In the laboratory, CdCO3 (amorphous) shows a formation enthalpy of -177.5 kcal/mol.